Al (film, at 1000 nm) was studied experimentally, and its refractive index equals 1.45.